According to lab measurements, NbC (Fm-3m, NaCl-type) has a cohesive energy of 8.145 eV per atom.
According to lab measurements, Ag (heat of sublimation at 25 C, 298 K) has a cohesive energy of 3 eV per atom.
According to lab measurements, W (sublimation enthalpy at 298 K, 298 K) has a cohesive energy of 9.11 eV per atom.
According to lab measurements, In2Te3 has a cohesive energy of 2.72 eV per atom.